Values from experiment

## As (293 K)
Experimental results
heat capacity: 25 J/(mol K)

## CuSO4 (Pnma, orthorhombic, 298 K)
Experimental results
heat capacity: 102 J/(mol K)

## AlH3
Experimental results
heat capacity: 40 J/(mol K)

## K2CO3 (298 K)
Experimental results
heat capacity: 114 J/(mol K)

## AlB12 (298.15 K)
Experimental results
heat capacity: 150 J/(mol K)

## FeS (troilite, 298 K)
Experimental results
heat capacity: 51 J/(mol K)

## V2O4 (298 K)
Experimental results
heat capacity: 115 J/(mol K)

## CuFeS2 (chalcopyrite, mean over range, 292 to 323 K)
Experimental results
heat capacity: 100 J/(mol K)

## BiBr3
Experimental results
heat capacity: 109 J/(mol K)

## PbSO4 (298 K)
Experimental results
heat capacity: 104 J/(mol K)

## TlHF2 (298.15 K)
Experimental results
heat capacity: 89 J/(mol K)

## Cu (approximate value, 294 K)
Experimental results
heat capacity: 25 J/(mol K)

## LiAlSi2O6 (spodumene, mean over range, 293 to 373 K)
Experimental results
heat capacity: 168 J/(mol K)

## FeF3
Experimental results
heat capacity: 91 J/(mol K)

## Na (298 K)
Experimental results
heat capacity: 28 J/(mol K)

## ZnO (298 K)
Experimental results
heat capacity: 40 J/(mol K)